composition, source, superconducting temperature [K]
"La1.7Sr0.3Ca0.9Y0.1Cu2O6 (I4/mmm, ceramic, 326 structure, tetragonal, zero resistance, nominal composition, O2-HIP annealed)", lab-measured, 32